Researchers measured CoCrNi (polycrystal) and found that its Poisson's ratio is 0.3.

Researchers measured Hg2Cl2 (tetragonal, Hill average of single-crystal constants, 298 K) and found that its Poisson's ratio is 0.35.

When UN is measured, the Poisson's ratio is 0.26.

When U (polycrystal, α, swaged and annealed, 298 K) is measured, the Poisson's ratio is 0.22.

Researchers measured Ba8Cu5Si41 (clathrate, 298 K) and found that its Poisson's ratio is 0.21.

When Al2O3 (FP alumina fiber) is measured, the Poisson's ratio is 0.26.

When Fe2SiO4 (isotropic aggregate average, 500 K) is measured, the Poisson's ratio is 0.34.

Researchers measured La0.7Sr0.3MnO3 (film, from strain of epitaxial film on SrTiO3(001)) and found that its Poisson's ratio is 0.38.

Researchers measured SiC (298 K) and found that its Poisson's ratio is 0.19.

Researchers measured NaBr (polycrystal, cubic, 293 K) and found that its Poisson's ratio is 0.26.

When MnF2 (P42/mnm, rutile, Hill average from single-crystal elastic constants, 298 K) is measured, the Poisson's ratio is 0.34.

Researchers measured Si (film, polycrystalline film, approximate) and found that its Poisson's ratio is 0.23.

When KAl3Si3O10(OH)2 (muscovite, natural mineral) is measured, the Poisson's ratio is 0.25.

Researchers measured TiO2 (polycrystal, 298 K) and found that its Poisson's ratio is 0.28.

When Gd is measured, the Poisson's ratio is 0.25.

When GdB6 (single-crystal value, equals c12/(c11+c12), along [100], 200 K) is measured, the Poisson's ratio is 0.099.

Researchers measured U3Si2 (tetragonal) and found that its Poisson's ratio is 0.17.

When Rb (cubic, 298 K) is measured, the Poisson's ratio is 0.38.

When Mg2SiO4 (forsterite) is measured, the Poisson's ratio is 0.24.

Researchers measured Cu0.530Ni0.470 (polycrystal, 298 K) and found that its Poisson's ratio is 0.33.

When V (cubic, 298 K) is measured, the Poisson's ratio is 0.36.

When SiO2 (amorphous, 298 K) is measured, the Poisson's ratio is 0.17.

When InSb (F-43m, zincblende, along [100], 300 K) is measured, the Poisson's ratio is 0.35.

When Al2O3 (ceramic, ceramic body) is measured, the Poisson's ratio is 0.2.

When C (Fd-3m, diamond, CVD) is measured, the Poisson's ratio is 0.07.

Researchers measured SiC (ceramic, ambient pressure) and found that its Poisson's ratio is 0.16.

Researchers measured Pt0.899Ir0.101 (1073 K) and found that its Poisson's ratio is 0.39.

Researchers measured MnO (isotropic, derived from measured elastic moduli, 350 K) and found that its Poisson's ratio is 0.3.

When SiC (ceramic, typical value, density 2.85 g/cm3, not fully dense) is measured, the Poisson's ratio is 0.15.

Researchers measured ZnS (F-43m, polycrystal, zincblende, CVD multispectral grade) and found that its Poisson's ratio is 0.32.

When CeFe3RuSb12 (Im-3, skutterudite, 99% dense, 298 K) is measured, the Poisson's ratio is 0.25.

Researchers measured Au (-S12/S11, from single-crystal elastic constants, along [100], 298 K) and found that its Poisson's ratio is 0.46.